compound	hole mobility (lab-measured) [m²/(V s)]
HgTe (highly doped p-type, Hall, 78 K)	0.03